Reported measurements

composition, source, unit cell
"Ce2Mn7Al10 (R-3m, Th2Zn17 type)", lab-measured, "a = 8.85 Å, c = 12.95 Å"
"AlNTi3 (Pm-3m, cubic antiperovskite)", lab-measured, a = 4.11 Å
"HgNiF3 (perovskite, doubled cubic or pseudocubic cell, 8 ABX3 formulas)", lab-measured, a = 8.15 Å
Pu (monoclinic), lab-measured, "a = 6.18 Å, b = 4.83 Å, c = 10.96 Å"